{"formula": "Cu (worked pure copper, 293 K)", "source": "experimental", "density [g/cm³]": 8.93}
{"formula": "NaCa2Mg5Si7BO22F2 (fluor-boron-edenite, monoclinic amphibole)", "source": "experimental", "density [g/cm³]": 3.042}
{"formula": "EuSi2", "source": "experimental", "density [g/cm³]": 5.497}
{"formula": "Mg(BO2)2(H2O)3 (pinnoite)", "source": "experimental", "density [g/cm³]": 2.27}
{"formula": "MgAl2O4 (spinel)", "source": "experimental", "density [g/cm³]": 3.55}
{"formula": "Cu4Zn8(TeO3)3(OH)18 (P6322, quetzalcoatlite, measured specific gravity)", "source": "experimental", "density [g/cm³]": 6.05}
{"formula": "PdO (P42/mmc)", "source": "experimental", "density [g/cm³]": 8.2}
{"formula": "InI3", "source": "experimental", "density [g/cm³]": 4.72}